Experimental results

Experiments find that Rh (Fm-3m, fcc, 298 K) has a heat capacity of 25.38 J/(mol K).
Experiments find that ReCl3 (298 K) has a heat capacity of 92.4 J/(mol K).
Experiments find that Pt (298.15 K) has a heat capacity of 25.648 J/(mol K).
Experiment gives CaSO4(H2O)0.5 (β, 298 K) a heat capacity of 124.1 J/(mol K).
Experiments find that TiO2 (ceramic, 300 K) has a heat capacity of 55.29 J/(mol K).
Experiment gives Ca3(PO4)2 (α, 298 K) a heat capacity of 232 J/(mol K).
Experiments find that Dy (298 K) has a heat capacity of 27.7 J/(mol K).
Experiment gives Bi (290 to 373 K) a heat capacity of 26.5 J/(mol K).
Experiment gives Ga (orthorhombic) a heat capacity of 26.3 J/(mol K).
Experiments find that Cu2S (chalcocite, 323 K) has a heat capacity of 80.97 J/(mol K).
Experiment gives Be (293 K) a heat capacity of 17.05 J/(mol K).
Experiments find that Pt (from tabulated Cp(T) polynomial fit, 298 K) has a heat capacity of 25.842 J/(mol K).